Reported measurements

As measured, Cu3(IO3)6(H2O)2 (P-1, bellingerite) is found to have a density of 4.9 g/cm³.

As measured, PrB4 is found to have a density of 5.7 g/cm³.

As measured, BaSn1.58Pb1.42 (P63/mmc, BaSn2.6Bi0.4 type, X-ray density) is found to have a density of 8 g/cm³.

As measured, TaS2 (β, hexagonal) is found to have a density of 7 g/cm³.

B (crystalline, 293 K) was studied experimentally, and its density equals 2.3 g/cm³.

As measured, Mn3Al2Si3O12 (spessartite, garnet, 95 mol% spessartite, 298 K) is found to have a density of 4.2 g/cm³.

As measured, Ba2MgSi2O7 (Eu-doped) is found to have a density of 4.3 g/cm³.

LaB3O6 (C2/c, X-ray density) was studied experimentally, and its density equals 4.2 g/cm³.

B4C (ceramic, 10 um grain size) was studied experimentally, and its density equals 2.5 g/cm³.

As measured, Mo is found to have a density of 10 g/cm³.

As measured, La0.90Sr0.10FeO3 (powder, X-ray cell density) is found to have a density of 6.5 g/cm³.

NH4B(CN)4 (tetragonal, calculated from X-ray cell) was studied experimentally, and its density equals 1.2 g/cm³.

Y2O3 (cubic) was studied experimentally, and its density equals 5 g/cm³.

As measured, La0.3Sr2.7CoFeO6.378 (I4/mmm, powder, Ruddlesden-Popper n=2, from lattice constants, pO2 = 0.1 atm, 967 K) is found to have a density of 5.3 g/cm³.

As measured, Ne (Fm-3m, fcc, 4 K) is found to have a density of 1.5 g/cm³.

As measured, Mg(PO3OH)(H2O)7 (C2/c, phosphorrösslerite, calculated from X-ray cell) is found to have a density of 1.7 g/cm³.

As measured, MgSiO2(OH)2 (phase H) is found to have a density of 3.5 g/cm³.

As measured, FeTiO3 (R-3, ilmenite, specific gravity of mineral) is found to have a density of 4.8 g/cm³.

As measured, Ca1.55Sm0.45MnO4 (orthorhombic, calculated from lattice constants) is found to have a density of 4.9 g/cm³.

BaY2F8 was studied experimentally, and its density equals 5 g/cm³.

LiH was studied experimentally, and its density equals 0.76 g/cm³.

As measured, SiTe2 (P-3m1, CdI2 type) is found to have a density of 4.4 g/cm³.

As measured, SiC (ceramic) is found to have a density of 3.2 g/cm³.

As measured, Ca2MgSi2O7 (akermanite) is found to have a density of 3 g/cm³.

As measured, AgO (298 K) is found to have a density of 7.5 g/cm³.

MgSeO4(H2O)6 (monoclinic, 298 K) was studied experimentally, and its density equals 1.9 g/cm³.

Cu(N3)2 was studied experimentally, and its density equals 2.6 g/cm³.

GeTe (943 K) was studied experimentally, and its density equals 6 g/cm³.

As measured, HgAl2S4 (I-4) is found to have a density of 4 g/cm³.

CsB(CN)4 (from X-ray cell) was studied experimentally, and its density equals 2 g/cm³.

CaSO4(H2O)2 (given as specific gravity) was studied experimentally, and its density equals 2.3 g/cm³.

As measured, Ce2(SO4)3(H2O)5 (monoclinic) is found to have a density of 3.2 g/cm³.